Researchers measured PbTiO3 and found that its ferroelectric Curie temperature is 760 K.

When K0.95Li0.05Ta0.44Nb0.56O3 (cooling run) is measured, the ferroelectric Curie temperature is 410 K.

When TbMnO3 (orthorhombic GdFeO3-type, spiral spin lock-in transition, approximate) is measured, the ferroelectric Curie temperature is 28 K.

When Ba2.17Na0.66Nb5O15 (tungsten bronze) is measured, the ferroelectric Curie temperature is 818 K.

Researchers measured PbTiO3 (transition or Curie-Weiss temperature, source does not distinguish) and found that its ferroelectric Curie temperature is 765 K.

Researchers measured K0.96Li0.04Ta0.62Nb0.38O3 (perovskite, spatial average; average composition, Nb content oscillating along growth axis) and found that its ferroelectric Curie temperature is 294 K.

Researchers measured MnWO4 (spin-spiral induced, upper limit of ferroelectric phase (7-12.5 K)) and found that its ferroelectric Curie temperature is 12 K.

When BaTi0.99(Li0.6667Nb0.6667)0.01O3 (ceramic, perovskite, cubic-tetragonal transition, permittivity maximum) is measured, the ferroelectric Curie temperature is 397 K.

When Cs0.94(NH4)0.06H2PO4 is measured, the ferroelectric Curie temperature is 159 K.

When Ba2KNb1.5Ta3.5O15 (tungsten bronze) is measured, the ferroelectric Curie temperature is 96 K.

When CsH2AsO4 is measured, the ferroelectric Curie temperature is 143 K.

Researchers measured BaTi0.91Ge0.09O3 (P4mm, ceramic, tetragonal perovskite) and found that its ferroelectric Curie temperature is 400 K.

Researchers measured Pb5Cr3F19 (I4cm) and found that its ferroelectric Curie temperature is 555 K.

Researchers measured BaTiO3 (uppermost of three listed transitions) and found that its ferroelectric Curie temperature is 406 K.

Researchers measured Ba2.08Li0.84Nb5O15 (tungsten bronze) and found that its ferroelectric Curie temperature is 896 K.

Researchers measured Sn2P2S6 (ferroelectric) and found that its ferroelectric Curie temperature is 337 K.